[measured] Ni3Al (Pm-3m, L1_2): unit cell = a = 3.566 Å